composition & method & defect level below the conduction band [eV] \\
\hline
Ge (acceptor, electron removed from doubly negative Au, -/2-, for Au) & experiment & 0.2 \\
Si0.95Ge0.05 (radiation-induced, n-type Sb-doped, for vacancy-oxygen pair (A centre)) & experiment & 0.16 \\
Ge (acceptor, third of three levels, for Ag) & experiment & 0.09 \\
SiC (P63mc, 6H, hexagonal site, tentative identification, thermal activation energy, for carbon vacancy-carbon antisite complex) & experiment & 0.34 \\